Reported measurements

formula	cohesive energy (experimental) [kcal/mol]
Ga	62
S (0 K)	66.1